Measured properties

InSb (zincblende) by measurement -> melting point 808 K
Hg (trigonal) by measurement -> melting point 234 K
VO2 by measurement -> melting point 1820 K
VC by measurement -> melting point 2970 K
EuTe (cubic crystals) by measurement -> melting point 1800 K
RbOH by measurement -> melting point 656 K
FeTe2 (ε) by measurement -> melting point 933 K
PH3 (I) by measurement -> melting point 139 K
NaF by measurement -> melting point 1290 K
V by measurement -> melting point 2180 K
CuFeS2 (I-42d, chalcopyrite) by measurement -> melting point 1150 K
KZnF3 (perovskite) by measurement -> melting point 1140 K
CaBr2 by measurement -> melting point 1040 K
TaC0.89 (Fm-3m, rock salt, approximate solidus maximum, composition approximate) by measurement -> melting point 4270 K
PS(NCO)3 by measurement -> melting point 282 K
P3N3Cl6 (cyclic trimer) by measurement -> melting point 386 K
Tl9NdTe6 by measurement -> melting point 820 K
RbHSO4 by measurement -> melting point 481 K
H2 (solid, 94% parahydrogen, triple point) by measurement -> melting point 14 K
Pd (temperature on IPTS-68 scale) by measurement -> melting point 1830 K
Tb2O3 (X-type cubic, recommended value) by measurement -> melting point 2680 K
Sb (crystallisation temperature) by measurement -> melting point 904 K
MgF2 by measurement -> melting point 1530 K
Ta by measurement -> melting point 3260 K
O2 (solid, triple point) by measurement -> melting point 54 K
CsCl (I) by measurement -> melting point 918 K
Hg (solid, triple point, ITS-90) by measurement -> melting point 234 K
FeCl3 (trigonal) by measurement -> melting point 581 K
Pt (99.85% Pt) by measurement -> melting point 2040 K
As by measurement -> melting point 1090 K
Ne (solid) by measurement -> melting point 25 K
HAuBr4(H2O)5 by measurement -> melting point 300 K